Measured properties

formula & method & cohesive energy [kJ/mol] \\
\hline
Rb (sublimation energy at 298 K, 298 K) & experiment & 82 \\